Laboratory data

Measurements on BaSr0.5W0.5O3 (perovskite, from unit-cell volume) yield a density of 6.943 g/cm³.
By experiment, one obtains for Na3PO4(H2O)12 (trigonal, 293 K) a density of 1.62 g/cm³.
Measurements on Ba(La0.5Pa0.5)O3 (perovskite-type) yield a density of 7.011 g/cm³.
By experiment, one obtains for Sb2S2O (C2/m, kermesite) a density of 4.68 g/cm³.
Measurements on Ag2Se (P212121, α, orthorhombic) yield a density of 8.24 g/cm³.
Measurements on Ca(OH)2 (293 K) yield a density of 2.24 g/cm³.
By experiment, one obtains for PtSb2 (Pa-3, geversite, pyrite type) a density of 10.91 g/cm³.
By experiment, one obtains for Na2H2P2O7(H2O)6 (monoclinic) a density of 1.85 g/cm³.
Measurements on (NH4)2Ni(SO4)2(H2O)6 (298 K) yield a density of 1.923 g/cm³.
By experiment, one obtains for U2O5 (orthorhombic, X-ray density) a density of 8.35 g/cm³.
By experiment, one obtains for B (rhombohedral, 293 K) a density of 2.34 g/cm³.
Measurements on K2Cr2O7 yield a density of 2.692 g/cm³.
By experiment, one obtains for IrI3 (monoclinic) a density of 7.4 g/cm³.
By experiment, one obtains for SmTe (Fm-3m, powder, NaCl type, 300 K) a density of 6.4391 g/cm³.
By experiment, one obtains for Mn2.29Sc1.14S4 (Fd-3m, intermediate between rocksalt and spinel, X-ray density) a density of 3.48 g/cm³.
Measurements on MgTe yield a density of 3.86 g/cm³.
By experiment, one obtains for Al2O3 (ceramic, 99.5% purity) a density of 3.86 g/cm³.
Measurements on Cs (273 K) yield a density of 1.903 g/cm³.
By experiment, one obtains for Cr (298 K) a density of 7.22 g/cm³.
By experiment, one obtains for K2CuF4 a density of 3.29 g/cm³.
By experiment, one obtains for Cu2S (chalcosite) a density of 5.65 g/cm³.
By experiment, one obtains for Mg6Cr2(CO3)(OH)16(H2O)4 (stichtite, calculated from X-ray cell) a density of 2.11 g/cm³.
By experiment, one obtains for MgSiO3 a density of 3.18 g/cm³.
Measurements on CuO (C2/c, 298 K) yield a density of 6.569 g/cm³.